By experiment, one obtains for Si (double donor, interstitial Zr, for Zr) a defect level above the valence band of 0.32 eV.
Measurements on GaAs (acceptor, Ga site, for Ni) yield a defect level above the valence band of 0.35 eV.
Measurements on SiC (R3m, 15R, acceptor, one of several inequivalent sites, for Al) yield a defect level above the valence band of 0.206 eV.
By experiment, one obtains for GaN (P63mc, wurtzite, deeper level, Ga site, for Mg) a defect level above the valence band of 0.29 eV.
By experiment, one obtains for Ge (for Cu) a defect level above the valence band of 0.045 eV.
Measurements on GaN (P63mc, wurtzite, acceptor, Ga site, for Mg) yield a defect level above the valence band of 0.225 eV.
By experiment, one obtains for GaAs (acceptor, shallow, for C) a defect level above the valence band of 0.026 eV.
Measurements on GaN (donor, 0/+ transition, for carbon-hydrogen complex (C_N H_i)) yield a defect level above the valence band of 0.15 eV.